Experimental results

[experimental] NaI (polycrystal, cubic, 293 K): Poisson's ratio = 0.27
[experimental] SiO2 (amorphous, vitreous): Poisson's ratio = 0.16